Values from experiment

Experiment gives W (desorption energy, for Cs) a heat of adsorption of 2.8 eV.
Experiments find that Ta (zero coverage, for CO2) has a heat of adsorption of 7.3 eV.
Experiment gives Ag ((111) face, for CO) a heat of adsorption of 0.28 eV.
Experiments find that Cu (film, surface cleanliness not verified spectroscopically, for C2H2) has a heat of adsorption of 0.8 eV.
Experiment gives C (graphite, for HD) a heat of adsorption of 0.047 eV.
Experiment gives C (graphite, differential heat extrapolated to zero coverage, graphitized carbon black, for CFCl3, 238.2 K) a heat of adsorption of 0.32 eV.
Experiment gives W (for Xe) a heat of adsorption of 0.4 eV.
Experiment gives Mo (polycrystal, mean desorption energy, neutrals and ions averaged, for Cs) a heat of adsorption of 2.1 eV.
Experiments find that W ((110) face, single adatom binding energy, derived from desorption field relative to W adatom, for W) has a heat of adsorption of 8.2 eV.
Experiment gives Ni ((111) face, for CO) a heat of adsorption of 1.2 eV.
Experiment gives Rh ((100) face, relative to atomic O gas, for O) a heat of adsorption of 4.6 eV.
Experiment gives CO (solid, desorption energy E/k per H2 molecule, solid condensed-gas substrate, for H2) a heat of adsorption of 0.03 eV.